Experimental results

According to lab measurements, TiO2 (ceramic, at 1 MHz, weak field, 298 K) has a static permittivity of 120. According to lab measurements, ZnTe (high frequency, clamped) has a static permittivity of 10.1. According to lab measurements, AlN (hexagonal) has a static permittivity of 9.1. In the laboratory, Pb0.8Bi0.2ZrO3 (ceramic) shows a static permittivity of 610. According to lab measurements, PbTe (298 K) has a static permittivity of 280. According to lab measurements, (PbZn0.3333Nb0.6667O3)0.88(PbTiO3)0.12 (eps33, constant stress, along poling axis) has a static permittivity of 612.4. According to lab measurements, H2 (solid, normal hydrogen, 13.947 K) has a static permittivity of 1.287. According to lab measurements, C (Fd-3m, film, diamond, CVD film) has a static permittivity of 5.5.